Reported measurements

| formula | elastic constant C44 [GPa], measured |
|---|---|
| Ti0.21V0.79 (Im-3m, bcc, 300 K) | 41.2 |
| Al2SiO5 (andalusite, 298 K) | 100 |
| CaWO4 (I41/a, scheelite, 298 K) | 33.7 |
| CaCO3 (R-3c, calcite, 348 K) | 32.1 |
| KCl (cubic) | 6.3 |
| SrF2 | 30.4 |
| MgF2 (298 K) | 55.2 |
| C (Fd-3m, diamond, 300 K) | 574 |
| Cu (cubic, 298 K) | 75.3 |
| Fe (bcc) | 115 |
| CsGa(SO4)2(H2O)12 (alum) | 8.16 |
| Ta (Im-3m, bcc, adiabatic, 300 K) | 82.49 |
| TiO2 (P42/mnm, rutile, 473 K) | 121.3 |
| KCl0.613Br0.387 (298 K) | 5.8 |
| Ni3Fe (Pm-3m, L1_2, 298 K) | 124 |
| Ta (298 K) | 82.55 |